[measured] Pb (film, from electron relaxation time, Debye phonon spectrum assumed, 298 K): electron–phonon coupling constant = 1.45